Experimental results

According to lab measurements, GaPO4 (alpha-quartz type, 298 K) has a heat capacity of 92.4 J/(mol K). In the laboratory, Co (293 K) shows a heat capacity of 24.41 J/(mol K). In the laboratory, Al (mean over 0-100 C, 273 to 373 K) shows a heat capacity of 25.4 J/(mol K). According to lab measurements, Pd (mean over the temperature range, 273 to 373 K) has a heat capacity of 26.3 J/(mol K). In the laboratory, Mg (hcp, 293 K) shows a heat capacity of 25.01 J/(mol K). In the laboratory, U (mean over 0-100 C, 273 to 373 K) shows a heat capacity of 28.6 J/(mol K). In the laboratory, CaCO3 (calcite, 298.15 K) shows a heat capacity of 83.47 J/(mol K). According to lab measurements, Ho2O3 (298 K) has a heat capacity of 115 J/(mol K). According to lab measurements, Ba2SiO4 (296.34 K) has a heat capacity of 134.7 J/(mol K). According to lab measurements, Ag2Se (295.3 K) has a heat capacity of 82.74 J/(mol K). According to lab measurements, Fe7S8 (pyrrhotite, 298.15 K) has a heat capacity of 398.57 J/(mol K). According to lab measurements, C (diamond, mean over temperature range, 273 to 373 K) has a heat capacity of 7.287 J/(mol K). In the laboratory, Am (298 K) shows a heat capacity of 25.5 J/(mol K). According to lab measurements, SrTiO3 (298 K) has a heat capacity of 99 J/(mol K). According to lab measurements, Na2TiO3 (α, 298.15 K) has a heat capacity of 131.2 J/(mol K). According to lab measurements, Ti3O5 (298 K) has a heat capacity of 154.73 J/(mol K). According to lab measurements, MnSe (Fm-3m, α (B1), 298 K) has a heat capacity of 51.04 J/(mol K). In the laboratory, LiH (298.15 K) shows a heat capacity of 27.95 J/(mol K). In the laboratory, Tl (mean over the temperature range, 293 to 373 K) shows a heat capacity of 27.9 J/(mol K). In the laboratory, Sm2O3 (monoclinic B-type, 298.15 K) shows a heat capacity of 114.5 J/(mol K). In the laboratory, LiF (298.15 K) shows a heat capacity of 41.9 J/(mol K). In the laboratory, Ta2O5 (298 K) shows a heat capacity of 135.1 J/(mol K). In the laboratory, NiSO4(H2O)6 (α, tetragonal, green) shows a heat capacity of 327.9 J/(mol K). In the laboratory, Be (300 K) shows a heat capacity of 16.83 J/(mol K). According to lab measurements, MgAl2O4 (Fd-3m, spinel, 300 K) has a heat capacity of 116.5 J/(mol K). According to lab measurements, (Ca2SiO4)6(H2O)7 (298 K) has a heat capacity of 989 J/(mol K). According to lab measurements, Mn (293 K) has a heat capacity of 26 J/(mol K). According to lab measurements, Ti (approximate value, temperature nominal, 273 K) has a heat capacity of 25.8 J/(mol K). According to lab measurements, SiO2 (amorphous, vitreous silica aged at 1000 C, 293 K) has a heat capacity of 43.8 J/(mol K). In the laboratory, Cs (298 K) shows a heat capacity of 32.163 J/(mol K). In the laboratory, CdI2 (α, hexagonal) shows a heat capacity of 80 J/(mol K). According to lab measurements, Al (Fm-3m) has a heat capacity of 24.36 J/(mol K).